[experimental] TaBr5 (Pbam, orthorhombic): density = 4.99 g/cm³
[experimental] LiGaGe2S6 (orthorhombic, calculated from X-ray cell): density = 2.9827 g/cm³
[experimental] Ce2S3 (orthorhombic): density = 5.18 g/cm³
[experimental] Y (Im-3m, β, bcc, 1573 K): density = 4.25 g/cm³
[experimental] GePtSe (Pca21): density = 10.57 g/cm³
[experimental] Nd2O3 (A): density = 7.42 g/cm³
[experimental] V2O3 (293 K): density = 4.87 g/cm³
[experimental] Zr (hcp, theoretical density): density = 6.5 g/cm³
[experimental] PtB (hexagonal, theoretical density): density = 17.25 g/cm³
[experimental] CaZr0.985Ti0.015O3 (theoretical density from X-rays): density = 4.66 g/cm³
[experimental] ZnO (zincite): density = 5.607 g/cm³
[experimental] LaBr3: density = 5.06 g/cm³
[experimental] Mn7C3: density = 7.356 g/cm³
[experimental] Ca2Mn(PO4)2(H2O)2 (P-1, fairfieldite, measured specific gravity): density = 3.08 g/cm³
[experimental] Fe4As2O11 (angelellite): density = 4.87 g/cm³
[experimental] SnCl2 (orthorhombic): density = 3.95 g/cm³
[experimental] Al2O3 (polycrystal, α, commercial fibre, 99 wt% Al2O3): density = 3.95 g/cm³
[experimental] Hg2Cl2 (calomel, X-ray density): density = 7.166 g/cm³
[experimental] TiSi2 (Fddd, C54): density = 4.126 g/cm³
[experimental] Xe2F3AsF6 (monoclinic): density = 3.62 g/cm³
[experimental] V2O5 (295.8 K): density = 3.352 g/cm³
[experimental] NiS (millerite): density = 5.41 g/cm³
[experimental] InAs (cubic, 293 K): density = 5.672 g/cm³
[experimental] NbB2 (ε, hexagonal, theoretical density): density = 7 g/cm³